Consider Pb5Ge3O11, which has a bandgap of approximately 3.2 eV. Ag7PbP3S12 exhibits a bandgap of about 2.09 eV.